Pu (δ', tetragonal, phase stable 726-750 K) | lab-measured | density 16 g/cm³
Te (rhomb) | lab-measured | density 6.2 g/cm³
K2SiF6 (Fm-3m, hieratite, from X-ray cell) | lab-measured | density 2.7 g/cm³
NH4Cl (solid, printed as specific gravity) | lab-measured | density 1.5 g/cm³
Ag4Hg2GeSe6 (γ, orthorhombic) | lab-measured | density 7.3 g/cm³
Ni3B (orthorhombic, theoretical density) | lab-measured | density 8.2 g/cm³
Te (amorphous, brown form, given as specific gravity) | lab-measured | density 6 g/cm³
Gd2O3 | lab-measured | density 7.6 g/cm³
HgEuSnS4 (orthorhombic, calculated from X-ray cell) | lab-measured | density 5.6 g/cm³
SnS2 | lab-measured | density 4.5 g/cm³
NH4HCO3 (298 K) | lab-measured | density 1.6 g/cm³
Cu2S (high-digenite, cubic, form I, 738 K) | lab-measured | density 5.6 g/cm³
AgSnSe2 (cubic) | lab-measured | density 7 g/cm³
PuF4 (C2/c, monoclinic, ZrF4 type) | lab-measured | density 7 g/cm³
Pb0.5Fe3(SO4)2(OH)6 (plumbojarosite, trigonal, calculated from X-ray cell) | lab-measured | density 3.6 g/cm³
NaCs2GaP2 (orthorhombic) | lab-measured | density 4 g/cm³
K6Mo7O24(H2O)4 (P21/c, monoclinic) | lab-measured | density 3.2 g/cm³
Ti (commercially pure, JIS grade 2) | lab-measured | density 4.5 g/cm³
ZrB2 (ceramic, bulk density) | lab-measured | density 6.1 g/cm³
Li7Pb2 | lab-measured | density 4.6 g/cm³
Mg3Ca(CO3)4 (huntite, 299 K) | lab-measured | density 2.9 g/cm³
Lu2SiO5 (doped with 0.2% Ce) | lab-measured | density 7.4 g/cm³
Mg2SiO4 (wadsleyite (β)) | lab-measured | density 3.5 g/cm³
Li (specific gravity) | lab-measured | density 0.53 g/cm³
AlN (hexagonal, theoretical) | lab-measured | density 3.3 g/cm³
P2O5 | lab-measured | density 2.7 g/cm³
Na3Bi (P63/mmc, hexagonal, calculated from crystal structure) | lab-measured | density 3.7 g/cm³
RhNiAs (P4/nmm, zaccariniite, Cu2Sb type, synthetic, directly measured) | lab-measured | density 10 g/cm³
NaAlH4 | lab-measured | density 1.2 g/cm³
SrSi (Cmcm, CrB type (CaSi isotype)) | lab-measured | density 3.4 g/cm³
Ca(UO2)6(CO3)5(OH)4(H2O)6 (sharpite, from X-ray cell) | lab-measured | density 4.6 g/cm³
NbC (cubic) | lab-measured | density 7.7 g/cm³